Values from experiment

formula & method & density [g/cm³] \\
\hline
Al(OH)3 (gibbsite) & experiment & 2.4 \\
YB12 & experiment & 3.4 \\
KAl(SiO3)2 (leucite, specific gravity of natural mineral) & experiment & 2.5 \\
CsICl4 & experiment & 3.4 \\